CaLa₂S₄
Band-gap energy: 2.7 eV

Cu₂MgSnS₄
Band-gap energy: 1.6 eV

Li₄SnS₄
Band-gap energy: 3.54 eV

MnPS₃
Band-gap energy: 3.0 eV

YbS
Band-gap energy: 1.0 eV

Na₂SrGeS₄
Band-gap energy: 3.8 eV